In the laboratory, GaCl3 (288 to 298 K) shows a density of 2.37 g/cm³. According to lab measurements, Ca(Er0.5Ta0.5)O3 (perovskite-type) has a density of 6.721 g/cm³. According to lab measurements, NaBH4 has a density of 1.1 g/cm³. In the laboratory, RbIO4 (I41/a, tetragonal H0_4) shows a density of 3.918 g/cm³. According to lab measurements, Cu (polycrystal, annealed, from specific gravity) has a density of 8.89 g/cm³. According to lab measurements, Cu2CdSnSe4 (tetragonal) has a density of 5.77 g/cm³. In the laboratory, Na2CO3(H2O)10 (293 to 298 K) shows a density of 1.4 g/cm³. According to lab measurements, SiO2 (cristobalite, tetragonal) has a density of 2.33 g/cm³. In the laboratory, C60 shows a density of 1.65 g/cm³. In the laboratory, RhSb2 shows a density of 8.85 g/cm³. According to lab measurements, XeF2 (tetragonal, 298 K) has a density of 4.32 g/cm³. In the laboratory, RbBr shows a density of 3.4 g/cm³. In the laboratory, ZrO(NO3)2(H2O)6 (293 K) shows a density of 2.08 g/cm³. In the laboratory, CuFeS2 (powder, chalcopyrite, natural mineral from porphyry-type ore) shows a density of 4.2 g/cm³. According to lab measurements, Ta2O5 (amorphous, film, ion beam sputtered, Grand Coater) has a density of 7.34 g/cm³. In the laboratory, HgCl2 (orthorhombic, specific gravity) shows a density of 5.44 g/cm³. According to lab measurements, Y3Al5O12 (Ia-3d, garnet, theoretical (X-ray) density) has a density of 4.55 g/cm³. According to lab measurements, Mg6Fe2(CO3)(OH)16(H2O)4 (R-3m, pyroaurite-3R) has a density of 2.12 g/cm³. In the laboratory, K3MnO4 shows a density of 2.78 g/cm³. According to lab measurements, Sr (α (fcc)) has a density of 2.6 g/cm³. According to lab measurements, Cs2Se(SO3)2 (Pbca) has a density of 3.53 g/cm³. According to lab measurements, NiIn2S4 (Fd-3m, spinel, 298 K) has a density of 4.71 g/cm³. According to lab measurements, Mg1.2Fe0.8SiO4 (Pnma, olivine, printed as specific gravity) has a density of 3.6 g/cm³. In the laboratory, Be(NO3)2(H2O)3 (298 K) shows a density of 1.56 g/cm³.